GaAs (bulk) | lab-measured | electron mass 0.067 m_e
La3Te4 (298 K) | lab-measured | electron mass 1.8 m_e
Ge (band curvature mass, single valley, longitudinal, 298 K) | lab-measured | electron mass 1.588 m_e
Ga0.51In0.49P (298 K) | lab-measured | electron mass 0.099 m_e
ZnO (P63mc, wurtzite, along c, 300 K) | lab-measured | electron mass 0.28 m_e
InP (F-43m, polycrystal, 7.3e+18 carriers per cm³, zincblende, Te-doped, 300 K) | lab-measured | electron mass 0.094 m_e
GaP (cubic (Td), transverse) | lab-measured | electron mass 0.25 m_e
Bi2Te3 (film, single-crystal film, Te vacancies dominant at surface, surface electron-doped by adsorption, along Γ-K) | lab-measured | electron mass 0.65 m_e
InSb (n-type, band edge) | lab-measured | electron mass 0.01359 m_e
InSb (recommended value at helium temperatures) | lab-measured | electron mass 0.0135 m_e
Si (Fd-3m, diamond, longitudinal) | lab-measured | electron mass 0.9 m_e
InN (P63mc, wurtzite) | lab-measured | electron mass 0.065 m_e